composition, source, unit cell
SrTiO3 (cubic cell), measured, a = 3.905 Å